Task: give the experimental result for Gd (hR3 (Sm type), to hP4 (La type), 298 K).
Answer: transition pressure 6.5 GPa

Task: give the experimental result for Fe2SiO4 (olivine, to spinel, 900 K).
Answer: transition pressure 3.8 GPa

Q: What transition pressure has been measured for I2 (bco iodine-II, to bct iodine-III)?
A: 43 GPa.

Task: give the experimental result for Dy (cF4 (Cu type), to oS8 (Dy type), 298 K).
Answer: transition pressure 43 GPa

Task: give the experimental result for Zr (ω, to β, 298 K).
Answer: transition pressure 33.2 GPa

Q: What transition pressure has been measured for Sr (bcc, to undetermined structure)?
A: 26 GPa.

Task: give the experimental result for InSe (γ (InSe-I), to rock-salt (InSe-III), approximate, 298 K).
Answer: transition pressure 10 GPa

Task: give the experimental result for AgNO3 (III-IV transition, 373 K).
Answer: transition pressure 3.9423 GPa

Q: What transition pressure has been measured for FeO (Fm-3m, rocksalt (B1), to rhombohedral R-3m, approximate)?
A: 16 GPa.

Task: give the experimental result for AlP (ZnS type, to NaCl or NiAs type (coordination 4 to 6)).
Answer: transition pressure 9.5 GPa

Q: What transition pressure has been measured for Ge (simple hexagonal, to double hexagonal close packed (structure not confirmed), on pressure increase)?
A: 102 GPa.

Q: What transition pressure has been measured for GaN (P63mc, wurtzite, to unidentified high-pressure structure)?
A: 47 GPa.